Laboratory data

Q: What unit cell has been measured for InCeSe3 (hexagonal)?
A: a = 6.84 Å, c = 3.96 Å.

Q: What unit cell has been measured for ErB66?
A: a = 23.33 Å.

Q: What unit cell has been measured for Fe23B6?
A: a = 10.67 Å.

Task: give the experimental result for Mn15Si26 (I-42d, 298 K).
Answer: unit cell c = 65.55 Å

Q: What unit cell has been measured for PbLa3Nb6Cl15O6 (powder, cubic)?
A: a = 14.229 Å.

Task: give the experimental result for YBa2Cu3O6.537 (ceramic).
Answer: unit cell a = 3.83 Å, b = 3.88 Å, c = 11.73 Å

Task: give the experimental result for Ba2Si3O8 (monoclinic).
Answer: unit cell c = 13.948 Å

Q: What unit cell has been measured for Ca4Al6O12(SO4) (I4132, sodalite type, true cell, not the 9.20 A subcell)?
A: a = 18.41 Å.

Q: What unit cell has been measured for BaAl2Si3O10(H2O)4 (edingtonite)?
A: a = 9.55 Å, b = 9.665 Å, c = 6.523 Å.

Q: What unit cell has been measured for K2PbNi(NO2)6?
A: a = 10.57 Å.

Task: give the experimental result for BaSnO3 (perovskite type).
Answer: unit cell a = 4.117 Å

Task: give the experimental result for TiAl3 (tetragonal).
Answer: unit cell c = 8.61 Å

Q: What unit cell has been measured for V(PO4)(H2O)2?
A: a = 5.311 Å, b = 9.845 Å, c = 8.654 Å.

Task: give the experimental result for V8C7 (ordered cubic vacancy superstructure).
Answer: unit cell a = 8.334 Å

Q: What unit cell has been measured for InSb (F-43m, zinc blende)?
A: a = 6.5 Å.

Q: What unit cell has been measured for MnSb (P63/mmc, B8_1)?
A: a = 4.13 Å, c = 5.786 Å.

Task: give the experimental result for PbO2 (niobite (columbite) type).
Answer: unit cell a = 4.94 Å, b = 5.94 Å, c = 5.49 Å

Q: What unit cell has been measured for Nb (polycrystal, bcc, cold-worked wire)?
A: a = 3.31 Å.

Q: What unit cell has been measured for EuPd3S4 (Pm-3n, powder, NaPt3O4 type)?
A: a = 6.675 Å.

Q: What unit cell has been measured for SrO2 (I4/mmm, CaC2 type, larger face-centred tetragonal cell)?
A: a = 5.03 Å.

Task: give the experimental result for Fe0.8Ru0.2 (hP2).
Answer: unit cell a = 2.58 Å, c = 4.14 Å

Q: What unit cell has been measured for CaHPO4 (monetite)?
A: a = 6.9 Å, b = 6.65 Å, c = 7 Å.

Q: What unit cell has been measured for (NH4)2(UO2)2(PO4)2(H2O)6 (P4/nnc, uramphite)?
A: a = 7.02 Å, c = 18.08 Å.

Q: What unit cell has been measured for Rb7Mo3Cl13(H2O) (powder, tetragonal cell)?
A: a = 17.2 Å, c = 14.6 Å.

Task: give the experimental result for Na2Cu4S3 (monoclinic).
Answer: unit cell a = 15.63 Å, b = 3.86 Å, c = 10.33 Å

Task: give the experimental result for Al2FeO4 (cubic).
Answer: unit cell a = 8.152 Å

Q: What unit cell has been measured for Ru2Sn3 (P-4c2, tetragonal Ru2Sn3 type, 298 K)?
A: c = 9.916 Å.

Q: What unit cell has been measured for LiF?
A: a = 4 Å.

Task: give the experimental result for ErFe0.925Co0.925V0.15 (Fd-3m, powder, MgCu2 type).
Answer: unit cell a = 7.256 Å

Task: give the experimental result for DyCrO3 (orthorhombic).
Answer: unit cell b = 5.522 Å

Task: give the experimental result for Yb2PdGe3 (P63/mmc, Lu2CoGa3 type).
Answer: unit cell a = 8.466 Å, c = 8.147 Å

Task: give the experimental result for Tl2Ba2CuO6 (Tl-2201).
Answer: unit cell a = 3.85 Å